Er2S3
Bandgap: 2.58 eV

ZrSSe
Bandgap: 1.46 eV

SbI3(S8)3
Bandgap: 2.52 eV

Pd3Ag2S
Bandgap: 0 eV